Values from experiment

compound & method & band gap [eV] \\
\hline
GaAs0.86Sb0.14 (polycrystal, photoconductivity, 100 K) & experiment & 1.25 \\
ZnS (hexagonal) & experiment & 3.8 \\
GaSb (F-43m, zincblende, direct, 4 K) & experiment & 0.81 \\
SnO2 (P42/mnm, cassiterite, approximate value) & experiment & 3.6 \\
ZnF2 & experiment & 7.0 \\
InP (direct, E0 critical point, 4.2 K) & experiment & 1.42 \\
InAs (p-type wafer, sulfide-passivated surface, scanning tunnelling spectroscopy) & experiment & 0.41 \\
AlP (F-43m, zincblende, reflectivity and transmission, 77 K) & experiment & 2.58 \\
Zn3V2TeO10 (monoclinic) & experiment & 2.96 \\
In0.3Ga0.7As & experiment & 1.0 \\
NaTaO3 (powder, NiO-loaded photocatalyst) & experiment & 4.0 \\
CdS (direct, 300 K) & experiment & 2.49 \\
Si3N4 (Fd-3m, γ, spinel) & experiment & 5.05 \\
GaN (P63mc, wurtzite, direct, extrapolated to 0 K, 0 K) & experiment & 3.51 \\
K2Nd2Ti3O10 (powder) & experiment & 3.54 \\
CaO & experiment & 7.03 \\
GaP (cubic, 300 K) & experiment & 2.26 \\
Ag3.19Ba6Sn4.20S16 (cubic) & experiment & 1.58 \\
Na2MnGe2Se6 (tetragonal) & experiment & 1.93 \\
Zn0.91Cd0.09Se0.91Te0.09 & experiment & 2.3 \\
PdSe2 (Pbca, polycrystal, orthorhombic, thermal gap, p-type) & experiment & 0.4 \\
MnSi1.73 (bulk, p-type degenerate, approximate, resistivity vs temperature) & experiment & 0.4 \\
ZnTe (direct) & experiment & 2.38 \\
Si (Fd-3m, diamond, indirect, 0 K) & experiment & 1.17 \\
CrSi2 (film, hexagonal, resistivity vs temperature) & experiment & 0.35 \\
GaP (rounded value) & experiment & 2.3 \\
Al4C3 (approximate value) & experiment & 3.0 \\
PbO & experiment & 2.3 \\
NaSb (P21/c, monoclinic, approximate) & experiment & 0.8 \\
CdTe (F-43m, zincblende, 300 K) & experiment & 1.53 \\
NiO (Fm-3m, NaCl type, approximate) & experiment & 4.0 \\
GaAs (Varshni fit extrapolated to 0 K, 0 K) & experiment & 1.52 \\